Measured properties

composition & method & refractive index \\
\hline
CsI (at 589 nm, 293 K) & experiment & 1.7899 \\